Reported measurements

Task: give the experimental result for NaNO2 (at 546 nm, orthorhombic, r51, unclamped).
Answer: Pockels coefficient -1.9 pm/V

Q: What Pockels coefficient has been measured for LiNbO3 (at 633 nm, r51, high frequency, clamped)?
A: 28 pm/V.

Task: give the experimental result for LiNbO3 (at 633 nm, r22 unclamped, absolute value, congruent, doped 1.5 mol% ZrO2, 298 K).
Answer: Pockels coefficient 6 pm/V

Q: What Pockels coefficient has been measured for LiNbO3 (effective r_c, combination of r33 and r13)?
A: 21 pm/V.

Q: What Pockels coefficient has been measured for LiInS2 (at 1064 nm, r33, unclamped, 298 K)?
A: -1.33 pm/V.

Task: give the experimental result for KNbO3 (r42).
Answer: Pockels coefficient 380 pm/V

Q: What Pockels coefficient has been measured for KH2PO4 (at 546.1 nm, r41, 293 K)?
A: 8.6 pm/V.

Task: give the experimental result for LiTaO3 (at 633 nm, r13, clamped (high frequency)).
Answer: Pockels coefficient 7.5 pm/V

Task: give the experimental result for LiTaO3 (largest reported component).
Answer: Pockels coefficient 30.3 pm/V

Task: give the experimental result for Ba2NaNb5O15 (orthorhombic, r33).
Answer: Pockels coefficient 48 pm/V

Q: What Pockels coefficient has been measured for LiNbO3 (at 633 nm, r42, unclamped (low frequency))?
A: 32.6 pm/V.

Task: give the experimental result for Ba0.75Sr0.25Nb2O6 (at 632.8 nm, effective (ne/no)^3 r33 - r13, at 1 MHz).
Answer: Pockels coefficient 38 pm/V

Q: What Pockels coefficient has been measured for LiTaO3 (r33, clamped)?
A: 33 pm/V.

Task: give the experimental result for GaP (r41).
Answer: Pockels coefficient 1.1 pm/V

Task: give the experimental result for GaAs (F-43m, at 1064 nm, zincblende, r41, unclamped).
Answer: Pockels coefficient -1.17 pm/V

Q: What Pockels coefficient has been measured for ZnGeP2 (at 5000 nm, r41, unclamped)?
A: 1.8 pm/V.

Q: What Pockels coefficient has been measured for Ba2NaNb5O15 (at 633 nm, orthorhombic, r51, at 100 MHz)?
A: 95 pm/V.

Task: give the experimental result for Ba0.8Na0.4Nb2O6 (at 633 nm, r42, clamped).
Answer: Pockels coefficient 79 pm/V

Q: What Pockels coefficient has been measured for InP (at 1060 nm, cubic, -43m, r41, unclamped)?
A: 1.45 pm/V.

Q: What Pockels coefficient has been measured for NH4H2PO4 (-42m, r63, unclamped (low frequency))?
A: -8.5 pm/V.

Q: What Pockels coefficient has been measured for KNbO3 (at 633 nm, r51, unclamped)?
A: 105 pm/V.

Task: give the experimental result for CdTe (at 27950 nm, cubic (-43m), r41, unclamped).
Answer: Pockels coefficient 5 pm/V

Q: What Pockels coefficient has been measured for BaTiO3 (P4mm, tetragonal, r33, unclamped)?
A: 97 pm/V.

Q: What Pockels coefficient has been measured for KH2PO4 (r41)?
A: 8.77 pm/V.

Task: give the experimental result for LiNbO3 (at 1064 nm, r22, unclamped (dc)).
Answer: Pockels coefficient 5.61 pm/V

Q: What Pockels coefficient has been measured for KH2PO4 (at 550 nm, r63, wavelength approximate)?
A: 10.5 pm/V.

Task: give the experimental result for CuBr (at 525 nm, r41).
Answer: Pockels coefficient 0.85 pm/V

Q: What Pockels coefficient has been measured for LiNbO3 (r42, unclamped)?
A: 33 pm/V.

Q: What Pockels coefficient has been measured for Ba2NaNb5O15 (orthorhombic, r51)?
A: 90 pm/V.

Q: What Pockels coefficient has been measured for ZnS (cubic, r41, unclamped)?
A: 2.4 pm/V.

Task: give the experimental result for LiNbO3 (at 633 nm, r51 = r42).
Answer: Pockels coefficient 28 pm/V

Task: give the experimental result for Bi12SiO20 (at 632.8 nm, sillenite, r41, 298 K).
Answer: Pockels coefficient 4.4 pm/V